Laboratory data

GdN (Fm-3m, ceramic, B1, sintered powder) was studied experimentally, and its Curie-Weiss temperature equals 60 K.
CePtIn (Fe2P type) was studied experimentally, and its Curie-Weiss temperature equals -73 K.
As measured, ErH3 is found to have a Curie-Weiss temperature of -19 K.
CePdSn (Pnma, TiNiSi type) was studied experimentally, and its Curie-Weiss temperature equals -68 K.
K2IrCl6 (Fm-3m) was studied experimentally, and its Curie-Weiss temperature equals -32 K.
As measured, Mn0.58Rh0.42 is found to have a Curie-Weiss temperature of 325 K.
EuIn3 was studied experimentally, and its Curie-Weiss temperature equals 10 K.
As measured, VTe is found to have a Curie-Weiss temperature of 0 K.
As measured, TmNi2Si2 is found to have a Curie-Weiss temperature of 6.5 K.
As measured, Gd0.5Er0.5Cr0.8Mn0.2O3 (high-temperature paramagnetic region, 100 Oe) is found to have a Curie-Weiss temperature of -26 K.
As measured, YMn6Ge6 is found to have a Curie-Weiss temperature of 483 K.
CeCu4Ga was studied experimentally, and its Curie-Weiss temperature equals -26 K.
As measured, VBr2 (P-3m1, CdI2 type) is found to have a Curie-Weiss temperature of -335 K.
Bi1.6Cr0.8Nb1.6O7 (Fd-3m, pyrochlore, Curie-Weiss fit above 150 K; oxygen content 7-δ) was studied experimentally, and its Curie-Weiss temperature equals -154 K.
CeAu2Si2 (I4/mmm, polycrystal, ThCr2Si2 type, 100 to 300 K) was studied experimentally, and its Curie-Weiss temperature equals -12 K.
CdCr2O4 (spinel) was studied experimentally, and its Curie-Weiss temperature equals -70 K.
Bi0.985Mn1.23Ti1.385O7 (Fd-3m, pyrochlore, oxygen-deficient (O7-δ)) was studied experimentally, and its Curie-Weiss temperature equals -68 K.
As measured, EuAl4 is found to have a Curie-Weiss temperature of 13 K.
As measured, GdNi1.65Cu0.35 (Fd-3m, C15) is found to have a Curie-Weiss temperature of 92 K.
As measured, CeZn11 (I41/amd, BaCd11 type) is found to have a Curie-Weiss temperature of 26 K.
UF5(XeF6) was studied experimentally, and its Curie-Weiss temperature equals -55 K.
CoUO4 (Imma) was studied experimentally, and its Curie-Weiss temperature equals -23 K.
As measured, ErMnO3 (hexagonal, rare-earth sublattice, Curie-Weiss fit below the Mn Néel temperature TN1) is found to have a Curie-Weiss temperature of -10 K.
As measured, NpB4 (P4/mbm, ThB4 type, approximate) is found to have a Curie-Weiss temperature of -30 K.
As measured, MnSe2 (Pa-3, pyrite) is found to have a Curie-Weiss temperature of -480 K.
LaCo0.95Mg0.05O3 was studied experimentally, and its Curie-Weiss temperature equals -252 K.
As measured, MnO is found to have a Curie-Weiss temperature of -610 K.
As measured, Co1.22Zn0.78SnO4 (Fd-3m, spinel, fit 90-1200 K) is found to have a Curie-Weiss temperature of -45 K.
MnO2 (very approximate, Curie-Weiss law poorly obeyed) was studied experimentally, and its Curie-Weiss temperature equals -1000 K.
As measured, Gd3Al2 is found to have a Curie-Weiss temperature of 280 K.
As measured, Eu2RuH6 is found to have a Curie-Weiss temperature of 43 K.
EuRu4P12 (Im-3, filled skutterudite) was studied experimentally, and its Curie-Weiss temperature equals 18 K.